Laboratory data

[measured] AlAs: electron mass = 0.46 m_e
[measured] Cu2O (direct-gap conduction band edge): electron mass = 0.99 m_e
[measured] PbS (cubic, longitudinal, 298 K): electron mass = 0.105 m_e
[measured] ZnTe: electron mass = 0.122 m_e
[measured] SiC (P63mc, 6H, M-L direction, along c): electron mass = 2 m_e
[measured] SiC (α, 4 K): electron mass = 0.6 m_e
[measured] SiC (β (cubic, 3C), transverse): electron mass = 0.247 m_e
[measured] CuCl: electron mass = 0.43 m_e
[measured] AlSb (F-43m, zinc blende, longitudinal): electron mass = 1 m_e
[measured] AlAs (from low-temperature measurements, transverse): electron mass = 0.19 m_e
[measured] AlSb (density-of-states): electron mass = 0.39 m_e
[measured] Bi12SiO20 (I23): electron mass = 14 m_e